Laboratory data

[measured] (SrO)0.9(CaO)0.1(Fe2O3)4.75 (ceramic, sintered in air at 1250 C): saturation magnetisation = 0.42 T
[measured] Fe0.7Co0.3: saturation magnetisation = 2.45 T
[measured] Fe0.942Si0.058 (3 wt% Si, grain-oriented): saturation magnetisation = 2 T
[measured] Co77Cr23 (P63/mmc, film, hcp, 25 nm thick film, 298 K): saturation magnetisation = 0.459 T
[measured] Li0.5Fe2.5O4 (spinel, 298 K): saturation magnetisation = 0.415 T
[measured] Co0.7Zn0.3Fe2O4 (Fd-3m, polycrystal, spinel, 393 K): saturation magnetisation = 0.338 T
[measured] Fe: saturation magnetisation = 2.18 T
[measured] Fe (commercially pure iron, saturation induction): saturation magnetisation = 2.16 T